Values from experiment

When C (Fd-3m, diamond, natural diamond) is measured, the Young's modulus is 1050 GPa.

When Nb (polycrystal, compact niobium, 1870 K) is measured, the Young's modulus is 96 GPa.

When Al (polycrystal, high purity, annealed) is measured, the Young's modulus is 69 GPa.

When MgAl2O4 (Fd-3m, ceramic, spinel, 1073 K) is measured, the Young's modulus is 227 GPa.

Researchers measured DyTaO4 and found that its Young's modulus is 135.45 GPa.

Researchers measured C (Fd-3m, diamond, typical value) and found that its Young's modulus is 1054 GPa.

Researchers measured Be (wrought, annealed, 298 K) and found that its Young's modulus is 303 GPa.

When Al2O3 (α) is measured, the Young's modulus is 441.3 GPa.

When Ni (polycrystal, commercially pure nickel, grade Ni200, 573 K) is measured, the Young's modulus is 190 GPa.

When BeO (ceramic, 99.5% beryllia, about 95% dense) is measured, the Young's modulus is 345 GPa.

Researchers measured TiO2 (ceramic) and found that its Young's modulus is 280 GPa.

Researchers measured Si (n-type, strain gauge, along [100]) and found that its Young's modulus is 124 GPa.

When Au (along [100]) is measured, the Young's modulus is 43 GPa.

When Al2O3 (R-3c, polycrystal, alpha, 1473 K) is measured, the Young's modulus is 369.9 GPa.

When Zr (high-purity iodide refined) is measured, the Young's modulus is 95.1 GPa.

Researchers measured ZnS (Irtran-2) and found that its Young's modulus is 96.5 GPa.